- Zn3(PO4)2(H2O)4 (hopeite): unit cell (experimental) a = 10.64 Å, b = 18.36 Å, c = 5.04 Å
- FeAsO4(H2O)2 (scorodite): unit cell (experimental) a = 9.98 Å, b = 10.26 Å, c = 8.88 Å
- Na0.2Ca0.8Al1.8Si2.2O8 (plagioclase, triclinic, synthesized 30 C below solidus): unit cell (experimental) a = 8.181 Å, b = 12.871 Å, c = 7.093 Å
- Zr (Im-3m, β (bcc), phase stable above 865 C): unit cell (experimental) a = 3.609 Å
- Ti2Ag (I4/mmm, MoSi2 type (C11b)): unit cell (experimental) a = 2.95 Å
- Mg2TiO4 (Fd-3m, powder, qandilite, after cooling from 890 C, 298 K): unit cell (experimental) a = 8.44 Å
- Li(N2H5)BeF4 (298 K): unit cell (experimental) a = 9.811 Å, b = 8.88 Å, c = 5.139 Å
- NOBrF4 (I4/mcm, KBrF4 type): unit cell (experimental) a = 6.28 Å, c = 10.8 Å
- FeNb3S6 (P6322, edgarite): unit cell (experimental) a = 5.771 Å, c = 12.19 Å
- CdAl2S4 (tetragonal): unit cell (experimental) c = 10.3 Å
- SrSiO3 (monoclinic): unit cell (experimental) a = 12.333 Å, b = 7.146 Å, c = 10.885 Å
- TiSe: unit cell (experimental) a = 3.566 Å, c = 6.233 Å
- Zn3(PO4)2(H2O): unit cell (experimental) a = 8.696 Å, b = 4.891 Å, c = 16.695 Å
- LiPuF5 (I41/a): unit cell (experimental) c = 6.486 Å
- KI: unit cell (experimental) a = 7.07 Å
- Cu6WSnS8 (kiddcreekite, cubic): unit cell (experimental) a = 10.856 Å
- Cu2(OH)AsO4 (olivenite): unit cell (experimental) a = 8.18 Å, b = 8.56 Å
- CuCo2O4 (Fd-3m, spinel): unit cell (experimental) a = 8.04 Å
- V55Fe6.4Ti21.5Cr17.1 (Im-3m, bcc): unit cell (experimental) a = 3.041 Å
- NbC0.92 (Fm-3m, NaCl type): unit cell (experimental) a = 4.469 Å
- YLiF4 (I41/a, tetragonal): unit cell (experimental) a = 5.18 Å, c = 10.74 Å
- Tl2LiBi(NO2)6 (J2_1 or related structure): unit cell (experimental) a = 10.64 Å
- PtO (P42/mmc, PtS type): unit cell (experimental) a = 3.05 Å, c = 5.35 Å
- FeNbO4 (rutile): unit cell (experimental) a = 4.689 Å, c = 3.056 Å
- CoSO4 (orthorhombic): unit cell (experimental) b = 6.723 Å
- Rh (Fm-3m, fcc, 298 K): unit cell (experimental) a = 3.8 Å
- NO: unit cell (experimental) a = 6.55 Å, b = 3.96 Å, c = 5.81 Å
- CeZn (Pm-3m, CsCl type): unit cell (experimental) a = 3.704 Å
- CoB (B27): unit cell (experimental) a = 3.95 Å, b = 5.24 Å, c = 3.04 Å
- Cr0.7Mn0.2S (hexagonal Cr1-xS type, inclusion in steel, microprobe composition): unit cell (experimental) a = 3.474 Å, c = 5.854 Å
- YbF2 (Fm-3m, fluorite, nearest to 1:2 stoichiometry obtained, may contain some trifluoride): unit cell (experimental) a = 5.57 Å
- Pb5(VO4)3Cl (P63/m, vanadinite): unit cell (experimental) a = 10.32 Å, c = 7.34 Å